Experimental results

[experimental] DyMnO3 (P63cm, hexagonal, Mn spins): magnetic order = antiferromagnetic
[experimental] NdCo2Ge2 (collinear, below 12 K): magnetic order = antiferromagnetic
[experimental] La0.67Sr0.22Ba0.11MnO3: magnetic order = ferromagnetic
[experimental] Ni82Fe18: magnetic order = ferromagnetic
[experimental] MnMoO4: magnetic order = antiferromagnetic
[experimental] MnS (Fm-3m, NaCl type, fcc type 2): magnetic order = antiferromagnetic
[experimental] CeSb (Fm-3m, NaCl structure, type-IA): magnetic order = antiferromagnetic
[experimental] Ca3CrN3: magnetic order = antiferromagnetic
[experimental] MnSe2 (pyrite structure, 4.2 K): magnetic order = antiferromagnetic
[experimental] Mg0.05Mn0.95TiO3: magnetic order = antiferromagnetic
[experimental] CeCu2Ge2 (polycrystal, zero pressure): magnetic order = antiferromagnetic
[experimental] MnN (film): magnetic order = antiferromagnetic
[experimental] Ni2MnGa (Fm-3m, L2_1): magnetic order = ferromagnetic
[experimental] Mn3Ge (I4/mmm, D0_22): magnetic order = ferrimagnetic
[experimental] MnPd: magnetic order = antiferromagnetic
[experimental] TmMnO3 (perovskite, E-type, with additional alternating spin canting along c): magnetic order = antiferromagnetic
[experimental] TmCu3Fe4O12 (perovskite): magnetic order = ferrimagnetic
[experimental] Sr2MnMoO6: magnetic order = antiferromagnetic
[experimental] YTiO3 (GdFeO3 type, moment along c): magnetic order = ferromagnetic
[experimental] La0.6Sm0.3Lu2.1Ga0.9Fe4.1O12 (Ia-3d, film, garnet): magnetic order = ferrimagnetic
[experimental] Dy (orthorhombic): magnetic order = ferromagnetic
[experimental] TiAu (itinerant): magnetic order = antiferromagnetic
[experimental] TmMnO3: magnetic order = antiferromagnetic
[experimental] Fe2O3 (haematite, 298 K): magnetic order = antiferromagnetic